Q: What Debye temperature has been measured for Sn (gray, fitted to heat capacity near half the Dulong-Petit value, calorimetric)?
A: 260 K.

Task: give the experimental result for Ti0.75Mo0.25 (β, calorimetric).
Answer: Debye temperature 320 K

Q: What Debye temperature has been measured for Rb (calorimetric)?
A: 54 K.

Task: give the experimental result for Cr (low-temperature limit, calorimetric, 0 K).
Answer: Debye temperature 585 K

Task: give the experimental result for LaN (Fm-3m, B1, computed per mole of metal atoms, not per mole of all atoms, calorimetric).
Answer: Debye temperature 300 K

Task: give the experimental result for AlSb (F-43m, sphalerite).
Answer: Debye temperature 350 K

Q: What Debye temperature has been measured for C (Fd-3m, diamond, from specific heat at T near half the Debye temperature, calorimetric)?
A: 2050 K.

Task: give the experimental result for Pb (approximate, fit to specific heat, calorimetric).
Answer: Debye temperature 88 K

Q: What Debye temperature has been measured for Cr?
A: 520 K.

Task: give the experimental result for AlSb.
Answer: Debye temperature 263 K

Task: give the experimental result for KO2 (from T^3 term of fit with added T^-2 term, translational modes only, above magnetic transitions, calorimetric, 14 to 20 K).
Answer: Debye temperature 208 K

Q: What Debye temperature has been measured for In (Debye fit near T/theta = 0.3, calorimetric)?
A: 140 K.

Q: What Debye temperature has been measured for Ga (orthorhombic, mean value)?
A: 240 K.

Q: What Debye temperature has been measured for GaAs (F-43m, zincblende, elastic, 0 K)?
A: 345 K.

Q: What Debye temperature has been measured for SrHfO3 (ceramic, orthorhombic perovskite, 91% dense, elastic)?
A: 490 K.

Task: give the experimental result for Al (low-temperature value, calorimetric).
Answer: Debye temperature 426 K

Task: give the experimental result for Ta (from low-temperature T^3 heat capacity, calorimetric).
Answer: Debye temperature 240 K

Q: What Debye temperature has been measured for PbF2?
A: 237 K.

Q: What Debye temperature has been measured for Ru (low-temperature limit, calorimetric)?
A: 555 K.

Task: give the experimental result for W0.50Re0.50 (P42/mnm, D8b (sigma), low-temperature limit, calorimetric).
Answer: Debye temperature 327 K

Task: give the experimental result for Ni (low temperature limit).
Answer: Debye temperature 450 K

Task: give the experimental result for CaWO4 (tetragonal, Hill average of single-crystal elastic constants, elastic, 293 K).
Answer: Debye temperature 349.1 K

Q: What Debye temperature has been measured for Nb0.5Zr0.5 (polycrystal, arc-melted, annealed at 1000 C, calorimetric)?
A: 202 K.

Q: What Debye temperature has been measured for TiO2 (P42/mnm, rutile, derived from elastic constants, elastic)?
A: 726 K.

Q: What Debye temperature has been measured for Zr (P63/mmc, hcp)?
A: 260 K.

Task: give the experimental result for LiH (average over temperature range, calorimetric, 74 to 293 K).
Answer: Debye temperature 825 K

Q: What Debye temperature has been measured for Zr (from heat capacity near T = half theta, calorimetric)?
A: 240 K.

Task: give the experimental result for Zn.
Answer: Debye temperature 309 K

Task: give the experimental result for Nb3Ge (300 K).
Answer: Debye temperature 378 K

Q: What Debye temperature has been measured for ZnTe (F-43m, zinc blende, effective value from Lamb-Mössbauer factor)?
A: 215 K.

Q: What Debye temperature has been measured for Au (Fm-3m, fcc)?
A: 175 K.

Task: give the experimental result for LiF (fit at T near theta/2, calorimetric).
Answer: Debye temperature 680 K